Values from experiment

As measured, Si ((111) face, (1x1) interface, laterally homogeneous, with Al) is found to have a Schottky barrier for electrons of 0.76 eV.
ZnSe (n-type, highest reported value, with Bi, 300 K) was studied experimentally, and its Schottky barrier for electrons equals 1.14 eV.
As measured, Si (n-type, ~0.5 ohm cm, with Cu) is found to have a Schottky barrier for electrons of 0.62 eV.
As measured, InP ((100) face, n-type, chemically etched surface, Au/Ti contact, with Ti, 300 K) is found to have a Schottky barrier for electrons of 0.51 eV.
SiC (P63mc, 6H, n-type, annealed at 500-900 C, with CoSi2) was studied experimentally, and its Schottky barrier for electrons equals 1.05 eV.
GaAs ((110) face, n-type, clean UHV-cleaved surface, after 370 C anneal, with Cr, I-V) was studied experimentally, and its Schottky barrier for electrons equals 0.67 eV.
Si ((100) face, n-type Si, polycrystalline silicide, with RhSi) was studied experimentally, and its Schottky barrier for electrons equals 0.63 eV.
Ta2O5 (film, plasma-anodized film, with Ta) was studied experimentally, and its Schottky barrier for electrons equals 1.1 eV.
As measured, Si (5e+16 carriers per cm³, n-type, no sputter cleaning before Nb deposition, with Nb) is found to have a Schottky barrier for electrons of 0.57 eV.
GaAs ((110) face, n-type, clean surface, with Cr) was studied experimentally, and its Schottky barrier for electrons equals 0.67 eV.
GaN (approximate, n-type, vertical Schottky diode, with Pt) was studied experimentally, and its Schottky barrier for electrons equals 0.9 eV.
As measured, GaAs (approximate, contact annealed at 350 C, interdiffused, with Al) is found to have a Schottky barrier for electrons of 0.87 eV.
As measured, In0.46Ga0.54P (film, n-type Si-doped, extrapolated to 0 K from 260-400 K, corrected for interface layer, with In) is found to have a Schottky barrier for electrons of 0.86 eV.
As measured, SiO2 (amorphous, film, metal-SiO2-Si(100) tunnel diodes, oxide 2-4 nm, mean value, with Pt) is found to have a Schottky barrier for electrons of 4.5 eV.
As measured, SiC (P63mc, (0001) face, 6H, n-type, extrapolated to ideality factor 1, with Pd, 298 K) is found to have a Schottky barrier for electrons of 1.35 eV.
GaAs (n-type, ideality factor 1.08, with W, 300 K) was studied experimentally, and its Schottky barrier for electrons equals 0.73 eV.
HfO2 (film, with Al) was studied experimentally, and its Schottky barrier for electrons equals 1.28 eV.
SiC (film, (0001) face, 6H, C face, sublimation epitaxial layer, KOH etched, with Au) was studied experimentally, and its Schottky barrier for electrons equals 2 eV.
Si (n-type, highest reported value, with Os, 300 K) was studied experimentally, and its Schottky barrier for electrons equals 0.7 eV.
SiC (film, 4H, n-type epilayer grown at C/Si = 0.9, ideality factor 1.008, with Ni, 298 K) was studied experimentally, and its Schottky barrier for electrons equals 1.629 eV.
As measured, SiC (4H, diode labelled 500 C, ideality factor 1.17, with Ti) is found to have a Schottky barrier for electrons of 1.21 eV.
As measured, GaN (with W) is found to have a Schottky barrier for electrons of 0.8 eV.
As measured, GaN (film, with Ti) is found to have a Schottky barrier for electrons of 0.68 eV.
Si (n-type, with Pt2Si) was studied experimentally, and its Schottky barrier for electrons equals 0.79 eV.
As measured, Al2O3 (film, evaporated oxide, counterelectrode interface, with Al, 298 K) is found to have a Schottky barrier for electrons of 1.92 eV.
SiC (P63mc, (000-1) face, 6H, n-type, C face, with Ni, 300 K) was studied experimentally, and its Schottky barrier for electrons equals 1.3 eV.
As measured, ZnO (film, typical value, reactively sputtered (oxidised) metal contact, with Pt) is found to have a Schottky barrier for electrons of 0.9 eV.
Si (n-type, cleaved surface, with Ag) was studied experimentally, and its Schottky barrier for electrons equals 0.76 eV.
As measured, GaSb (vacuum-cleaved surface, with Au, 298 K) is found to have a Schottky barrier for electrons of 0.61 eV.
GaAs (n-type, Au/Mo/Ti multilayer contact, as deposited, with Ti) was studied experimentally, and its Schottky barrier for electrons equals 0.8 eV.
As measured, Si ((111) face, epitaxial type B, 7-fold interface, with NiSi2) is found to have a Schottky barrier for electrons of 0.79 eV.
As measured, SiC (P63mc, 4H, n-type, contact annealed 400 C 30 min in Ar, with Mo) is found to have a Schottky barrier for electrons of 1.01 eV.